Gd0.6Lu0.4 by measurement -> Curie temperature 95 K
CaCu3Fe2Re2O12 (Pn-3, A- and B-site-ordered quadruple perovskite) by measurement -> Curie temperature 560 K
CeS1.39 (I-43d, Th3P4 type) by measurement -> Curie temperature 6.6 K
Gd2Y4Fe23 (Fm-3m, powder, Th6Mn23 type) by measurement -> Curie temperature 544 K
DyNiAl (approximate; further antiferromagnetic ordering at lower temperature) by measurement -> Curie temperature 28 K
HoFe1.2Mn0.8 (Fd-3m, C15 (MgCu2 type)) by measurement -> Curie temperature 298 K
EuO (cubic) by measurement -> Curie temperature 69 K
La0.7Ca0.06Ba0.24MnO3 by measurement -> Curie temperature 320 K
Ni2MnGa by measurement -> Curie temperature 363 K
Pd0.9809Co0.0191 by measurement -> Curie temperature 90 K
Ga0.93Mn0.07As (highest value reported, at Mn solubility limit) by measurement -> Curie temperature 170 K
NdOs2 by measurement -> Curie temperature 23 K